Measured properties

K2NaRhF6 (Fm-3m, powder, elpasolite) was studied experimentally, and its unit cell equals a = 8.362 Å.
As measured, SnI4 (Pa-3, D1_1 (SnI4 type)) is found to have a unit cell of a = 12.23 Å.
YbBe13 (Fm-3c, NaZn13 type) was studied experimentally, and its unit cell equals a = 10.239 Å.
As measured, NH4H2PO4 is found to have a unit cell of a = 7.502 Å, c = 7.546 Å.
As measured, HoRh2Si2 (polycrystal, tetragonal cell) is found to have a unit cell of a = 4.026 Å, c = 9.899 Å.
As measured, Nd1.4Sr1.6Cu2O5.79 (powder) is found to have a unit cell of a = 3.778 Å, b = 11.371 Å, c = 20.131 Å.
As measured, Pb3Mn3TeP2O14 (trigonal) is found to have a unit cell of c = 5.326 Å.
Si (Si-IX (tetragonal), metastable, after very fast decompression) was studied experimentally, and its unit cell equals a = 7.482 Å, c = 3.856 Å.
ScCl3 (hexagonal) was studied experimentally, and its unit cell equals a = 6.38 Å, c = 17.79 Å.
LiLa3GeS7 (hexagonal) was studied experimentally, and its unit cell equals a = 10.349 Å, c = 5.809 Å.
As measured, Ba1.93Ca0.46K0.07Al4.66Si11.29O32(H2O)11.83 (harmotome) is found to have a unit cell of a = 9.879 Å, b = 14.139 Å, c = 8.693 Å.
As measured, AlBeSiO4(OH) (euclase, 298 K) is found to have a unit cell of a = 4.763 Å, b = 14.29 Å, c = 4.618 Å.
As measured, La0.6Ca0.4MnO3 (perovskite, cubic or pseudocubic perovskite cell; oxygen content given as 3-x) is found to have a unit cell of a = 3.83 Å.
As measured, ZrCr2 (P63/mmc, C14 (MgZn2 type), 298 K) is found to have a unit cell of a = 5.102 Å, c = 8.238 Å.
As measured, GeSe0.5Te0.5 (cubic, 653 K) is found to have a unit cell of a = 5.869 Å.
CaTiSiO5 (sphene (titanite)) was studied experimentally, and its unit cell equals a = 6.55 Å, b = 8.7 Å, c = 7.43 Å.